Band gap
- PtBiSe: 0 eV
- LiMgBi: 0.4 eV